formula	unit cell (measured)
SiO2 (P63/mmc, tridymite)	a = 5.046 Å, c = 8.256 Å
Gd3Ga5O12 (garnet, Nd-doped)	a = 12.376 Å
Os	a = 2.724 Å
Li2NH (Fm-3m, antifluorite)	a = 5.047 Å
PbMnO2(OH) (quenselite, P2/a setting)	a = 5.61 Å, b = 5.7 Å, c = 9.15 Å
TlGaF4 (orthorhombic)	a = 5.271 Å, b = 5.235 Å, c = 12.71 Å
CuZn (Pm-3m, β, CsCl type)	a = 2.954 Å
NaCa8Nb9O31 (n = 4.5 ordered intergrowth)	b = 58.6 Å